Ge ((100) face, pseudomorphic, strained Ge on Si substrate, with Si, Ge's edge is higher) by measurement -> size of the valence band offset 0.83 eV
CuInSe2 (amorphous Ge on fractured CuInSe2, with Ge, Ge's edge is higher) by measurement -> size of the valence band offset 0.48 eV
CdSe (with Si, Si's edge is higher) by measurement -> size of the valence band offset 1.2 eV
Si (hydrogenated amorphous Si (a-Si:H) on crystalline Si, with Si) by measurement -> size of the valence band offset 0.4 eV
GaAs ((001) face, with AlAs, GaAs's edge is higher) by measurement -> size of the valence band offset 0.535 eV
GaAs (with Ge) by measurement -> size of the valence band offset 0.49 eV
InSb (Ge overlayer on InSb substrate, with Ge) by measurement -> size of the valence band offset 0 eV
ZnTe (crystalline ZnTe on GaSb(110), with GaSb) by measurement -> size of the valence band offset 0.34 eV
GaAs (p-p heterojunction, with AlAs) by measurement -> size of the valence band offset 0.45 eV
HfO2 (film, sputtered HfO2 on sputtered IGZO, with InGaZnO4, InGaZnO4's edge is higher) by measurement -> size of the valence band offset 0.38 eV
BaTiO3 (with SrTiO3) by measurement -> size of the valence band offset 0 eV
Si0.7Ge0.3 ((100) face, pseudomorphic, strained alloy on Si substrate, from quantum wells, with Si, Si0.7Ge0.3's edge is higher) by measurement -> size of the valence band offset 0.27 eV